KNa22(SO4)9(CO3)2Cl (hanksite) | experimental | density 2500 kg/m³
BaTiO3 (literature input to plate model) | experimental | density 5800 kg/m³
C (Fd-3m, diamond) | experimental | density 3511 kg/m³
Na2S(H2O)9 (289 K) | experimental | density 1427 kg/m³
BN (P63/mmc, hexagonal) | experimental | density 2250 kg/m³
Sc2Zr5O13 (R-3) | experimental | density 5420 kg/m³
Mg (solid at melting point, 923 K) | experimental | density 1648 kg/m³
Gd2Ti2O7 (Fd-3m) | experimental | density 6660 kg/m³
Eu (293 K) | experimental | density 5243 kg/m³
Be (polycrystal, commercial grade S-200FH) | experimental | density 1850 kg/m³
SiC (α) | experimental | density 3160 kg/m³
Mg (298 K) | experimental | density 1730 kg/m³